Experimental results

According to lab measurements, Mg0.13Fe0.87SiO3 (Pbca, orthopyroxene, M2 site, against metallic iron at 295 K, for Fe, 77 K) has an isomer shift of 1.3 mm/s.
According to lab measurements, Fe3O4 (Fd-3m, inverse spinel, A-site Fe3+, relative to metallic Fe at room temperature, for Fe, 298 K) has an isomer shift of 0.25 mm/s.
According to lab measurements, EuPd2Si2 (amorphous, film, relative to EuF3; temperature independent down to 1.4 K, for Eu, 295 K) has an isomer shift of -10 mm/s.
According to lab measurements, KNpO2CO3 (237Np, against NpO2, for Np, 4.2 K) has an isomer shift of -12 mm/s.
According to lab measurements, Zn0.075Fe2.925O4 (powder, spinel, relative to alpha-Fe at room temperature, octahedral B site, magnetic component, for Fe, 298 K) has an isomer shift of 0.53 mm/s.
In the laboratory, EuGe (relative to Sm2O3, 151Eu 21.6 keV, for Eu, 4.2 K) shows an isomer shift of -11 mm/s.
According to lab measurements, FeCl3 (against metallic iron, for Fe, 4.2 K) has an isomer shift of 0.46 mm/s.
In the laboratory, Pt (relative to alpha-Fe; dilute 57Fe source atoms in this host, sign converted to absorber convention, for Fe, 298 K) shows an isomer shift of 0.35 mm/s.
According to lab measurements, Gd3Fe5O12 (Ia-3d, powder, garnet, 24(d) site, relative to alpha-Fe at room temperature, for Fe, 298 K) has an isomer shift of 0.17 mm/s.
In the laboratory, EuFeO3 (against 151Sm (SmF3) source, for Eu, 78.1 K) shows an isomer shift of 0.9 mm/s.
In the laboratory, SnO2 (119Sn, against BaSnO3 at 77 K, for Sn) shows an isomer shift of 0 mm/s.
In the laboratory, Fe3O4 (powder, magnetite, relative to alpha-Fe; B (octahedral) site; slightly oxidized, about Fe2.94O4, for Fe, 298 K) shows an isomer shift of 0.67 mm/s.
In the laboratory, PuO2 (240Pu, against 244CmO2 source, for Pu, 4.2 K) shows an isomer shift of 0.5 mm/s.
In the laboratory, H4Fe(CN)6 (relative to metallic iron, for Fe, 300 K) shows an isomer shift of -0.14 mm/s.
In the laboratory, Fe79P14B7 (amorphous, average, relative to pure iron, for Fe, 298 K) shows an isomer shift of 0.19 mm/s.
In the laboratory, Rb2FeF4 (relative to Fe metal, for Fe, 78 K) shows an isomer shift of 1.4 mm/s.